In the laboratory, Ti (hexagonal, along c) shows a longitudinal speed of sound of 6330 m/s.